## K2Mn(SO4)2(H2O)6 (high spin, for Mn, 300 K)
Experimental results
effective paramagnetic moment: 5.92 μB

## TbSb (Fm-3m, NaCl type, for Tb)
Experimental results
effective paramagnetic moment: 9.57 μB

## SrCo2P2 (Curie-Weiss fit 200-300 K, for Co, along a)
Experimental results
effective paramagnetic moment: 1.59 μB

## Mn3.67Sn (P63/mmc, Ni3Sn type, for Mn)
Experimental results
effective paramagnetic moment: 3.58 μB

## Cs2FeO4 (for Fe)
Experimental results
effective paramagnetic moment: 2.78 μB

## MnSO4 (powder, α, fit in paramagnetic range up to 250 K, for Mn)
Experimental results
effective paramagnetic moment: 5.77 μB

## Fe2(PO4)Cl (Curie-Weiss fit, 9-78 K, for Fe)
Experimental results
effective paramagnetic moment: 4.83 μB

## MnMo4S5 (for Mn)
Experimental results
effective paramagnetic moment: 5.4 μB

## MgV2O4 (Fd-3m, cubic, for V)
Experimental results
effective paramagnetic moment: 3.43 μB

## VF4 (from Curie-Weiss law, for V)
Experimental results
effective paramagnetic moment: 2.17 μB

## TbBe13 (fit above 14 K, for Tb)
Experimental results
effective paramagnetic moment: 9.7 μB

## CePt2Sn2 (for Ce)
Experimental results
effective paramagnetic moment: 2.59 μB

## LuVO3 (distorted perovskite, annealed sample, for V)
Experimental results
effective paramagnetic moment: 2.8 μB

## YBa2Cu2.91Co0.09O7.05 (tetragonal 1-2-3, for Co)
Experimental results
effective paramagnetic moment: 4.1 μB

## VO2 (P42/mnm, rutile, above 340 K transition, Curie-Weiss law not obeyed, for V, 466 K)
Experimental results
effective paramagnetic moment: 1.58 μB

## TbFe4As12 (Im-3, filled skutterudite, per formula unit, one rare-earth atom, for Tb)
Experimental results
effective paramagnetic moment: 9.76 μB